BiTaO4 is a semiconductor with a band gap of 2.7 eV.

What is the band gap of La4Bi3? It has none, as it is a metal.